Reported measurements

- Ni6Fe2(OH)16CO3(H2O)4 (at 589 nm, reevesite, along c): refractive index (experimental) 1.65
- KAlSiO4 (P6322, at 589 nm, kaliophilite, along c): refractive index (experimental) 1.531
- Na2BeSi2O6 (at 589 nm, chkalovite, greatest principal value): refractive index (experimental) 1.549
- (NH4)0.895K0.105NaSO4(H2O)2 (at 589 nm, lecontite, natural mineral, NH4/K about 8.5, middle principal value): refractive index (experimental) 1.452
- KAlSiO4 (at 589 nm, kaliophilite, along c): refractive index (experimental) 1.526
- SiO2 (at 260 nm, quartz, along c): refractive index (experimental) 1.61
- Rb4Ce(SO4)4(H2O)3 (at 589 nm, middle principal value): refractive index (experimental) 1.567
- Al2O3 (at 589 nm, sapphire, 293 K): refractive index (experimental) 1.769
- Na3AlF6 (at 589 nm, cryolite): refractive index (experimental) 1.334
- TiO2 (film, at 650 nm): refractive index (experimental) 2.72
- BeO (P63mc, at 589 nm, bromellite (wurtzite type)): refractive index (experimental) 1.719
- BaSO4 (at 589 nm): refractive index (experimental) 1.636
- LiNb0.19Ta0.81O3 (at 589.3 nm, along c, 293 K): refractive index (experimental) 2.1986
- SrSO4 (celestite): refractive index (experimental) 1.6
- Ca2V10O25 (at 589 nm, melanovanadite, greatest principal value): refractive index (experimental) 1.98
- MnCl2 (R-3m, at 589 nm, scacchite, in the basal plane): refractive index (experimental) 1.708
- NaCaB5O6(OH)6(H2O)5 (P-1, at 589 nm, ulexite, greatest principal value): refractive index (experimental) 1.526
- Ce2(MoO4)3 (at 570 nm, tetragonal, in the basal plane): refractive index (experimental) 2.0403
- YVO4 (I41/amd, at 1550 nm, zircon, along c): refractive index (experimental) 2.1486
- CaMnSi2O6 (C2/c, at 589 nm, johannsenite, middle principal value): refractive index (experimental) 1.708
- MnS2 (Pa-3, at 589 nm, hauerite (pyrite type)): refractive index (experimental) 2.69
- Rb2Co(SO4)2(H2O)6 (at 589 nm, middle principal value, 298 K): refractive index (experimental) 1.4916
- PbTiO3 (film, at 532 nm): refractive index (experimental) 2.34
- SiO2 (amorphous, at 230.2 nm, vitreous silica, type III silica, 299 K): refractive index (experimental) 1.52
- Al3(OH)3(PO4)2(H2O)5 (at 589 nm, wavellite, varies between samples, greatest principal value): refractive index (experimental) 1.545
- Mg3(PO4)2(H2O)8 (at 589 nm, bobierrite, least principal value): refractive index (experimental) 1.51
- C (amorphous, film, at 632 nm, diamond-like carbon, KrF laser-sputtered from graphite, low-absorption film): refractive index (experimental) 2.55
- KFe3H8(PO4)6(H2O)6 (at 589 nm, in the basal plane): refractive index (experimental) 1.595
- CaFeSi2O6 (C2/c, at 589 nm, hedenbergite, middle principal value): refractive index (experimental) 1.745
- Si (approximate, visible spectrum): refractive index (experimental) 3.9
- Zn2SiO4 (R-3, at 589 nm, willemite, along c): refractive index (experimental) 1.719
- MnHAsO4(H2O) (P21/c, at 589 nm, krautite, middle principal value): refractive index (experimental) 1.639